Reported measurements

KBe2(BO3)F2 by measurement -> unit cell a = 7.718 Å, b = 4.444 Å, c = 6.79 Å
LiNi0.8Co0.09Mn0.1Fe0.01O2 (R-3m, powder, α-NaFeO2 type) by measurement -> unit cell a = 2.877 Å, c = 14.224 Å
CdGeP2 (I-42d, chalcopyrite, 298 K) by measurement -> unit cell a = 5.768 Å
Ce3I(SiS4)2 (monoclinic) by measurement -> unit cell a = 15.973 Å
NaNH2 (orthorhombic) by measurement -> unit cell a = 8.928 Å, b = 10.427 Å, c = 8.06 Å
Er3InS6 (Sm3InS6 type) by measurement -> unit cell a = 16.79 Å, b = 13.74 Å, c = 3.94 Å
GdCo2 (degassed in ultrahigh vacuum at about 950 C) by measurement -> unit cell a = 7.245 Å
Np (β, tetragonal) by measurement -> unit cell a = 4.895 Å, c = 3.386 Å
BiFe0.5Cr0.5O3 (film, pseudo-tetragonal perovskite, epitaxially strained on SrTiO3(001)) by measurement -> unit cell a = 3.905 Å, c = 3.965 Å
NiIn2S4 (Fd-3m, inverse spinel) by measurement -> unit cell a = 10.485 Å
Zr (hcp) by measurement -> unit cell a = 3.23 Å
Mg0.976Fe0.024Al2O4 (Fd-3m, spinel) by measurement -> unit cell a = 8.089 Å